RhP is a metal, with no band gap.

Going from Ge30P16Te8 to ZnSnP2 (chalcopyrite), the band gap rises from 0.62 eV to 1.66 eV.

LaNiPO is a metal, with no band gap.